Reported measurements

| compound | refractive index, experimental |
|---|---|
| TiO2 (P42/mnm, at 589 nm, rutile, along c) | 2.9 |
| ZnSO4(H2O)7 (at 589 nm, orthorhombic, greatest principal value, 298 K) | 1.5 |